Measured properties

Experiments find that ErNiAl (P-62m, powder, Fe2P type) has a Curie-Weiss temperature of -1 K. Experiment gives PrP (Fm-3m, NaCl type) a Curie-Weiss temperature of -4 K. Experiments find that FeCl2 (R-3m, CdCl2 type, along c) has a Curie-Weiss temperature of 21 K. Experiments find that LaMn2Si2 has a Curie-Weiss temperature of 310 K. Experiments find that Ti10O19 (Curie-Weiss fit above the transition up to 500 K, with temperature-independent term) has a Curie-Weiss temperature of -210.1 K. Experiment gives MnS2 (Pa-3, pyrite, C2) a Curie-Weiss temperature of -598 K. Experiments find that Fe (extrapolated from Fe-V alloys to zero V) has a Curie-Weiss temperature of 1101 K. Experiments find that DyAu2In (Fm-3m, L2_1 (Heusler)) has a Curie-Weiss temperature of -5 K. Experiments find that TbB2 (P6/mmm, polycrystal, AlB2 type) has a Curie-Weiss temperature of 151 K. Experiments find that YMnO3 (hexagonal, after strong-gravity treatment at 400 C) has a Curie-Weiss temperature of -602 K. Experiment gives Ni0.6286Cu0.3415Si0.0298 (fcc, modified Curie-Weiss fit with Pauli term) a Curie-Weiss temperature of 117 K. Experiment gives NiCl2 (fit below 510 K) a Curie-Weiss temperature of 71 K. Experiment gives ErCu4Al (P6/mmm, CaCu5 type) a Curie-Weiss temperature of 4.6 K. Experiments find that NdMg3 (Fm-3m, BiF3 type, Curie-Weiss fit above 200 K, along [100]) has a Curie-Weiss temperature of -39.7 K. Experiments find that GdCu4Ag (F-43m, polycrystal, AuBe5 type) has a Curie-Weiss temperature of -7 K. Experiments find that PuAs (Fm-3m, NaCl type) has a Curie-Weiss temperature of 129 K. Experiments find that ErFe4Al8 (I4/mmm, ThMn12 type) has a Curie-Weiss temperature of -38 K. Experiments find that CrSb has a Curie-Weiss temperature of -550 K. Experiments find that TbNi4B has a Curie-Weiss temperature of 19.5 K. Experiment gives La5Re3NiO16 (pillared perovskite) a Curie-Weiss temperature of -217 K. Experiment gives GdBa2Cu3O7 (ceramic, orthorhombic 123, fit above Tc; oxygen content given only as 6+delta) a Curie-Weiss temperature of -6 K. Experiment gives CeC2 (I4/mmm, CaC2 type) a Curie-Weiss temperature of 12 K. Experiments find that BaCo2P2 (I4/mmm, ThCr2Si2 type, Curie-Weiss fit 200-300 K, along a) has a Curie-Weiss temperature of -300 K. Experiment gives UPt3 a Curie-Weiss temperature of -200 K.